By experiment, one obtains for SiO2 (β quartz, to α quartz, 899 K) a transition pressure of 2 kbar.
By experiment, one obtains for Pr (dhcp, to fcc, approximate) a transition pressure of 40 kbar.
Measurements on PbF2 (Fm-3m, fluorite, to orthorhombic alpha-PbCl2 structure, 298 K) yield a transition pressure of 4 kbar.
Measurements on ZnS (P63mc, wurtzite, to sphalerite structure) yield a transition pressure of 45 kbar.
Measurements on Al2SiO5 (sillimanite, to kyanite, 1773 K) yield a transition pressure of 23.9 kbar.
Measurements on Gd (to a non-ferromagnetic high-pressure phase) yield a transition pressure of 21.5 kbar.
By experiment, one obtains for CuCl (F-43m, zincblende, to tetragonal) a transition pressure of 40 kbar.
Measurements on Ho (P63/mmc, hcp, to Sm-type; approximate, from break in Neel temperature curve) yield a transition pressure of 70 kbar.
By experiment, one obtains for MnSe (Fm-3m, α, rock-salt (B1), to B8 (NiAs type)) a transition pressure of 90 kbar.
Measurements on SmS (semiconducting, to collapsed intermediate-valence phase, no change in crystal symmetry) yield a transition pressure of 6.5 kbar.
By experiment, one obtains for SmS (Fm-3m, NaCl type (black, semiconducting), to collapsed isostructural gold-coloured phase, 298 K) a transition pressure of 6.5 kbar.
By experiment, one obtains for Ge (shock stress, first transition, along [110]) a transition pressure of 119 kbar.
Measurements on NiSO4 (II, to NiSO4 III, read from phase diagram, 1023 K) yield a transition pressure of 34 kbar.
By experiment, one obtains for CsMnCl3 (9R, to 6H, 973 K) a transition pressure of 10 kbar.
Measurements on CdS (P63mc, wurtzite, to NaCl structure) yield a transition pressure of 20 kbar.
By experiment, one obtains for Cs (first transition, V/V0 0.628 to 0.622, 298 K) a transition pressure of 22.6 kbar.
Measurements on RbBr (Fm-3m, NaCl structure, to CsCl structure (Pm3m)) yield a transition pressure of 4.3 kbar.
Measurements on KI (Fm-3m, NaCl structure, to CsCl structure (Pm3m)) yield a transition pressure of 18 kbar.
By experiment, one obtains for CdTe (F-43m, zinc blende, to NaCl structure) a transition pressure of 30 kbar.
By experiment, one obtains for NH3 (IV, to phase V, approximate, 298 K) a transition pressure of 140 kbar.
Measurements on SiO2 (coesite, to stishovite, 1273 K) yield a transition pressure of 91 kbar.
Measurements on Fe2SiO4 (olivine, to cubic spinel structure, at 700 °C, 973 K) yield a transition pressure of 43.5 kbar.
By experiment, one obtains for Ce (isostructural transition with large volume decrease, approximate) a transition pressure of 6 kbar.
Measurements on SnTe (Fm-3m, rock salt, to high-pressure phase) yield a transition pressure of 40 kbar.
Measurements on SmS (mixed-valence, second transition, from the collapsed mixed-valence phase, approximate) yield a transition pressure of 20 kbar.
Measurements on GaAs (pressure calibration fixed point, 298 K) yield a transition pressure of 180 kbar.
Measurements on Mn2SiO4 (olivine, disproportionation to MnSiO3 garnet plus MnO rocksalt, approximate, 1273 K) yield a transition pressure of 140 kbar.
Measurements on NaCl (Fm-3m, B1, to B2 structure, 298 K) yield a transition pressure of 300 kbar.
By experiment, one obtains for NaCl (Fm-3m, rock salt, to CsCl structure, 298 K) a transition pressure of 290 kbar.
Measurements on AgBr (298 K) yield a transition pressure of 84.3 kbar.
By experiment, one obtains for K2SnBr6 (powder, monoclinic, to cubic Fm3m) a transition pressure of 14 kbar.
By experiment, one obtains for GaP (semiconductor to opaque low-resistance phase, increasing pressure) a transition pressure of 220 kbar.